Experiments find that NaCl (Fm-3m, rock salt, Hill average of measured single-crystal constants, 298 K) has a longitudinal speed of sound of 4.555 km/s.